Values from experiment

compound	superconducting temperature (experimental) [K]
Mo6Se5Br3 (Mo6PbS8 type)	7.1